Cu (bulk metal, 293 K) by measurement -> resistivity 1.7 μΩ cm
Fe (residual resistivity subtracted, 200 K) by measurement -> resistivity 5.3 μΩ cm
UN (Fm-3m, NaCl type, 298 K) by measurement -> resistivity 150 μΩ cm
ZrN (cubic) by measurement -> resistivity 21 μΩ cm
U (electrical conductivity, 298 K) by measurement -> resistivity 30 μΩ cm
W (bulk) by measurement -> resistivity 5.4 μΩ cm
Cu0.8045Zn0.1955 (400 K) by measurement -> resistivity 6.2 μΩ cm
Ce (fcc, 291 K) by measurement -> resistivity 74 μΩ cm